sodium metaniobate (NaNbO3)
Energy gap: 3.4 eV

sodium indate (NaInO2)
Energy gap: 3.9 eV